Reported measurements

composition, source, unit cell
"Cu2S (chalcocite, monoclinic)", measured, "a = 15.22 Å, b = 11.88 Å, c = 13.48 Å"
"GeSe0.6Te0.4 (cubic, 705 K)", measured, a = 5.844 Å